Measured properties

compound	thermal conductivity (measured) [W/(m K)]
HfO2 (monoclinic, 293 K)	4.3
SiO2 (amorphous, silica glass)	1.8
Se (along c, 373.2 K)	4.8
MgO (100% dense, 1273 K)	7.11
Kr (solid, 116 K)	0.25
Si3N4 (373 K)	19.66
Ni (273 to 373 K)	92.1
KH2PO4 (in the basal plane, 298 K)	1.4
AgBr (Fm-3m, 500 K)	0.57
Cs (purest specimen, impurity-sensitive, 20 K)	61
Ti2AlC (lattice part, Wiedemann-Franz electronic part subtracted, 298 K)	26
LiB3O5 (direction-dependent)	3.5
ZrO2 (373 K)	1.675
Al72.9Pd22.9Mn4.2 (Ψ, 298 K)	5
Cd (594 K)	88.231
Fe (273 K)	83.8